Laboratory data

As measured, Zn (3p3/2, for Zn) is found to have a core-level binding energy of 89.6 eV. Cu2O (film, O 1s, lattice oxygen, surface oxide islets on oxidized Pd47Cu53 alloy, for O) was studied experimentally, and its core-level binding energy equals 530.5 eV. As measured, SiO2 (film, Si 2p, component for 120° angle, film on Si beyond 40 Å, for Si) is found to have a core-level binding energy of 102.05 eV. As measured, Tm (4d, spin-orbit pair not separated, for Tm) is found to have a core-level binding energy of 175.5 eV.